compound	Grüneisen parameter (lab-measured)
CsF (Fm-3m, rocksalt, low-temperature limit)	0.3
ZnO (zincite, 298 K)	0.814
KBr (Fm-3m, NaCl structure, thermodynamic)	1.46
NaCl (300 K)	1.614
NaCl (Fm-3m, rock salt, from measured expansion, bulk modulus and heat capacity, 295 K)	1.58
RbI (Fm-3m, NaCl structure, high-temperature limit)	1.42
Rh (from cV/beta extrapolated to 0 K)	2.2
Ti	1.25
MgO	1.52
Na (bcc)	1.2
NaI (Fm-3m, rocksalt, low-temperature limit)	1.03
KI (from expansion and compressibility, Cv taken as 3R)	1.61
CaWO4 (tetragonal, Hill average of single-crystal elastic constants, 293 K)	1.177
Pd (heat capacity taken from Debye model, 298 K)	2.47
Er	0.88
MgO	1.39
KI (from measured expansion and compressibility, Cv taken as 3R)	1.61
ZnF2	0.97
Sb2Te3 (rhombohedral, 270 K)	2.3
KCl (Fm-3m, NaCl structure, high-temperature limit)	1.45
Sn	2.3
NaCl (Fm-3m, rock salt, from expansion, bulk modulus and heat capacity, 298 K)	1.59
In (face-centered tetragonal, approximate, principal coefficients, 5 to 300 K)	2.3
GdRu4P12 (Im-3, filled skutterudite)	4.4